Reported measurements

| compound | density [g/cm³], measured |
|---|---|
| Cd (hexagonal, 300 K) | 8.7 |
| Li2O | 2 |
| CaHPO4(H2O)2 (288 to 298 K) | 2.3 |
| Se (steel gray, 298 K) | 4.8 |
| Na0.2Ca0.8Al1.8Si2.2O8 (bytownite, from specific gravity) | 2.7 |
| NaF | 2.8 |
| AlO(OH) (α) | 3.4 |
| PbSe (solid at the melting point) | 7.6 |